compound, source, thermal conductivity [W/(m K)]
"AlSb (p-type, Hall constant 7.0 cm3/C at 300 K, 80 K)", experimental, 210
Cu (commercial construction material), experimental, 386
"Al2O3 (ceramic, approximate, sintered, 298 to 573 K)", experimental, 30
"ZrO2 (Fm-3m, cubic fluorite, 373 K)", experimental, 1.7
GeTe (300 K), experimental, 8
"C (Fd-3m, polycrystal, diamond, high quality CVD diamond, 480 K)", experimental, 1200
"Cu (highest-purity specimen, 1200 K)", experimental, 342
"SiO2 (amorphous, film)", experimental, 1.1